Measured properties

Researchers measured U (atomisation enthalpy at 298 K from standard-state element, 298 K) and found that its cohesive energy is 533 kJ/mol.
When Cr (bcc, atomization enthalpy at 298 K, 298 K) is measured, the cohesive energy is 396.6 kJ/mol.
Researchers measured Ca(OH)2 (standard enthalpy of atomisation, 298 K) and found that its cohesive energy is 2097.9 kJ/mol.
Researchers measured Al (sublimation enthalpy at 298.15 K, 298 K) and found that its cohesive energy is 326.4 kJ/mol.
Researchers measured Ag (enthalpy of atomisation, 298 K) and found that its cohesive energy is 286 kJ/mol.
When Hf (P63/mmc, hcp, sublimation enthalpy at 298 K, 298 K) is measured, the cohesive energy is 619.2 kJ/mol.
When Rh (atomisation enthalpy at 298 K, from standard state, 298 K) is measured, the cohesive energy is 557 kJ/mol.
When (NH4)2Cr2O7 (atomisation enthalpy at 298 K, 298.15 K) is measured, the cohesive energy is 7030.7 kJ/mol.
When Pt (atomisation enthalpy at 298 K, 298 K) is measured, the cohesive energy is 566 kJ/mol.
Researchers measured Ca (enthalpy of atomisation of the solid, not 0 K energy) and found that its cohesive energy is 178 kJ/mol.
Researchers measured Pu (0 K) and found that its cohesive energy is 345 kJ/mol.
When Xe (solid, sublimation heat) is measured, the cohesive energy is 14.93 kJ/mol.
When Ce (enthalpy of atomisation at 298.15 K, 298.15 K) is measured, the cohesive energy is 423 kJ/mol.
Researchers measured La (dhcp, sublimation enthalpy at 298 K, 298 K) and found that its cohesive energy is 431 kJ/mol.
Researchers measured W (Im-3m, bcc, enthalpy of formation of the gas at 298 K, 298.15 K) and found that its cohesive energy is 849.4 kJ/mol.
Researchers measured Sn (enthalpy of atomisation at 298 K, from standard state, 298 K) and found that its cohesive energy is 302.1 kJ/mol.